When WO2 (monoclinic) is measured, the unit cell is c = 5.56 Å. When Mg1.90Fe0.10SiO4 (forsterite, 293 K) is measured, the unit cell is a = 10.2 Å, b = 5.98 Å, c = 4.75 Å. When BaSnF4 (powder) is measured, the unit cell is c = 11.34 Å. When ZnSO4(H2O)4 (boyleite) is measured, the unit cell is a = 5.95 Å, b = 13.6 Å, c = 7.96 Å. When Ca3Be2(PO4)2(PO3OH)2(H2O)4 (parafransoletite) is measured, the unit cell is a = 7.33 Å, b = 7.7 Å, c = 7.06 Å. Researchers measured Ta (cubic) and found that its unit cell is a = 3.3 Å. Researchers measured YH3 (hexagonal) and found that its unit cell is a = 3.67 Å, c = 6.66 Å. When La2SnS5 (orthorhombic) is measured, the unit cell is b = 7.92 Å. When RbBr (fcc, 298 K) is measured, the unit cell is a = 6.89 Å. When NH4Br (Fm-3m, β, rock-salt) is measured, the unit cell is a = 6.9 Å. Researchers measured UO1.75 (Fm-3m, fluorite) and found that its unit cell is a = 5.48 Å. Researchers measured CsGaGeSnSe6 and found that its unit cell is a = 10.42 Å, c = 9.44 Å. When Al2TiO5 (powder, orthorhombic) is measured, the unit cell is a = 3.59 Å. Researchers measured Zr5Si3 (P63/mcm, impurity-stabilised (C, N, B or O)) and found that its unit cell is a = 7.87 Å, c = 5.55 Å. When Bi2O3 (α) is measured, the unit cell is a = 5.85 Å, b = 8.16 Å, c = 7.51 Å. Researchers measured WV2O6 (P42/mnm, trirutile) and found that its unit cell is a = 4.62 Å, c = 8.89 Å. Researchers measured Ag2Te (Ag2Te II (cubic), 523 K) and found that its unit cell is a = 6.58 Å. Researchers measured MnCrF5 (orthorhombic) and found that its unit cell is a = 15.49 Å, b = 7.38 Å, c = 6.29 Å. When MoO2.8 (tetragonal) is measured, the unit cell is a = 45.99 Å, c = 3.94 Å. When Lu1.60Ni20.7B6.3 (Fm-3m, 298 K) is measured, the unit cell is a = 10.63 Å. When Ti (P63/mmc, α, hcp, commercially pure) is measured, the unit cell is a = 2.95 Å, c = 4.68 Å. Researchers measured Ni2Si (powder, δ) and found that its unit cell is c = 3.72 Å. When Er6Ni2Ga2 (I4/mcm, Y3Rh2 type) is measured, the unit cell is a = 11.48 Å, c = 24.61 Å. Researchers measured HfAl2 (P63/mmc, Zn2Mg type) and found that its unit cell is a = 5.23 Å, c = 8.65 Å. When Fe7.6Ni0.4O6.35(OH)9.65Cl1.25 (powder, akaganeite) is measured, the unit cell is a = 10.6 Å, b = 3.03 Å, c = 10.51 Å. Researchers measured Fe7Si8O22(OH)2 (grunerite) and found that its unit cell is a = 9.56 Å, b = 18.39 Å, c = 5.34 Å. When La1.84Sr0.16CuO4 (body-centered tetragonal) is measured, the unit cell is a = 3.81 Å, c = 13.2 Å. Researchers measured La2Se3 (I-43d, Th3P4-defect structure) and found that its unit cell is a = 9.05 Å. Researchers measured RbBr (Fm-3m, NaCl structure) and found that its unit cell is a = 6.87 Å. When TaC (Fm-3m, NaCl type (B1)) is measured, the unit cell is a = 4.45 Å. When CaFeSi2O6 (hedenbergite, 298 K) is measured, the unit cell is a = 9.85 Å, b = 9.01 Å, c = 5.26 Å. When Y4Al0.7Si1.3O7.7N1.3 (monoclinic) is measured, the unit cell is a = 7.2 Å, b = 10.26 Å, c = 10.93 Å.